Values from experiment

Q: What unit cell has been measured for MnBi (P63/mmc, NiAs type, 298 K)?
A: a = 4.29 Å, c = 6.126 Å.

Q: What unit cell has been measured for NiTa3S6 (P6322, powder, ordered 2s-NbS2 superstructure)?
A: a = 5.737 Å, c = 11.942 Å.

Q: What unit cell has been measured for KBF4 (avogadrite, synthetic)?
A: a = 8.659 Å, b = 5.48 Å, c = 7.03 Å.

Task: give the experimental result for Ag0.25Pb3.5Sb0.25Te4 (cubic).
Answer: unit cell a = 6.44 Å

Task: give the experimental result for HfC.
Answer: unit cell a = 4.64 Å

Task: give the experimental result for Co2Ti (β hP24).
Answer: unit cell a = 4.73 Å

Task: give the experimental result for Ti3In4 (P4/mbm, Ti3In4 type, 298 K).
Answer: unit cell a = 10.094 Å, c = 3.052 Å

Q: What unit cell has been measured for U (β (tetragonal))?
A: a = 10.758 Å, c = 5.656 Å.

Q: What unit cell has been measured for AlPO4(H2O)2 (metavariscite)?
A: a = 5.178 Å, b = 9.514 Å, c = 8.454 Å.

Q: What unit cell has been measured for NbS2 (hexagonal, two-layer)?
A: a = 3.31 Å, c = 11.89 Å.

Q: What unit cell has been measured for Zr2S3 (defective B1, random Zr vacancies, 298 K)?
A: a = 10.253 Å.

Q: What unit cell has been measured for CrSb2 (C18)?
A: a = 6.018 Å, b = 6.874 Å, c = 3.27 Å.